Measured properties

Mo (Im-3m, bcc) by measurement -> bulk modulus 272 GPa
Fe2N (Pbcn, ζ) by measurement -> bulk modulus 162 GPa
Na0.98Ca0.01K0.01Al1.01Si2.99O8 (albite, isothermal, K' fixed at 4) by measurement -> bulk modulus 57.6 GPa
Ni3P (I-4, schreibersite, isothermal, third-order Birch-Murnaghan fit, powder and single-crystal data, 298 K) by measurement -> bulk modulus 195 GPa
Ca3Fe2Si3O12 (andradite, 298 K) by measurement -> bulk modulus 158.8 GPa
Al2O3 (R-3c, polycrystal, corundum, 298 K) by measurement -> bulk modulus 254 GPa
InN by measurement -> bulk modulus 144 GPa
MnF2 (P42/mnm, rutile, pressure derivative fixed at 4.2, 298 K) by measurement -> bulk modulus 85 GPa
CaWO4 (I41/a, scheelite, isothermal, K' fixed at 4, 298 K) by measurement -> bulk modulus 68 GPa
Gd3Ga5O12 (garnet, from single-crystal stiffnesses, 298 K) by measurement -> bulk modulus 172 GPa
RbF (Fm-3m, rocksalt, 293 K) by measurement -> bulk modulus 26.2 GPa
CaMg(CO3)2 (R-3, dolomite) by measurement -> bulk modulus 94.9 GPa